{"formula": "Zr2SnC", "source": "experimental", "density [g/cm³]": 7.16}